Reported measurements

Q: What defect level above the valence band has been measured for Si (hole trap, p-type, tentative assignment, for Cu-self-interstitial complex)?
A: 0.32 eV.

Q: What defect level above the valence band has been measured for C (Fd-3m, diamond, acceptor, for B)?
A: 0.36 eV.

Task: give the experimental result for SiC (acceptor, one of two levels of double acceptor, simplified analysis, for Be, Hall).
Answer: defect level above the valence band 0.42 eV

Q: What defect level above the valence band has been measured for Si (He-implanted p-type epitaxial Si, for BiCs complex (interstitial B-substitutional C))?
A: 0.26 eV.

Task: give the experimental result for Si (double donor (+/++), for interstitial Ti).
Answer: defect level above the valence band 0.26 eV

Task: give the experimental result for Ge (acceptor, for vacancy-oxygen pair (A-center)).
Answer: defect level above the valence band 0.32 eV

Task: give the experimental result for GaN (wurtzite, deep acceptor, for C).
Answer: defect level above the valence band 0.84 eV

Task: give the experimental result for Ge (acceptor, for Tl).
Answer: defect level above the valence band 0.014 eV

Q: What defect level above the valence band has been measured for GaSb (acceptor, for Si)?
A: 0.0094 eV.

Task: give the experimental result for Si (acceptor, for Zn).
Answer: defect level above the valence band 0.3 eV

Q: What defect level above the valence band has been measured for Si (acceptor, for PtHx complex)?
A: 0.31 eV.

Task: give the experimental result for Si (for B substitutional-vacancy pair).
Answer: defect level above the valence band 0.31 eV

Task: give the experimental result for SiC (acceptor, first of two levels, simplified model analysis, for Be).
Answer: defect level above the valence band 0.42 eV

Q: What defect level above the valence band has been measured for Si (double acceptor, -/2- transition, substitutional, for Zn)?
A: 0.58 eV.

Q: What defect level above the valence band has been measured for Si ((111) face, (+/0) level, at oxidized Si/SiO2 interface, for Pb centre (interface Si dangling bond))?
A: 0.3 eV.

Q: What defect level above the valence band has been measured for Si (diamond, acceptor, for B)?
A: 0.045 eV.

Q: What defect level above the valence band has been measured for Si (for AgHx complex)?
A: 0.38 eV.

Q: What defect level above the valence band has been measured for Ge (acceptor, approximate value, for In)?
A: 0.01 eV.

Q: What defect level above the valence band has been measured for Si (donor, +/0, for Pt)?
A: 0.32 eV.

Q: What defect level above the valence band has been measured for Si (donor level of iron-boron pair, for FeB pair)?
A: 0.1 eV.

Q: What defect level above the valence band has been measured for Ge (acceptor, for Cd)?
A: 0.054 eV.

Q: What defect level above the valence band has been measured for Ge (acceptor, 0/-, substitutional, probably lowered by junction field, for Au)?
A: 0.14 eV.

Task: give the experimental result for Si (hole trap, substitutional Pt, for Pt).
Answer: defect level above the valence band 0.36 eV

Q: What defect level above the valence band has been measured for ZnGeP2 (acceptor, for Pt)?
A: 0.5 eV.

Q: What defect level above the valence band has been measured for ZnSe (acceptor, on Zn site, for Cu)?
A: 0.6 eV.

Task: give the experimental result for InP (acceptor, Ni3+/Ni2+, p-type, approximate, for Ni).
Answer: defect level above the valence band 0.48 eV

Q: What defect level above the valence band has been measured for Si (+/++ transition, emission activation energy, for Mn)?
A: 0.25 eV.

Q: What defect level above the valence band has been measured for CdTe (donor, isolated Fe impurity, for Fe)?
A: 0.6 eV.

Q: What defect level above the valence band has been measured for Si (ion-implanted impurity, for Fe)?
A: 0.4 eV.

Q: What defect level above the valence band has been measured for Ge (acceptor, second of two levels, for Fe)?
A: 0.52 eV.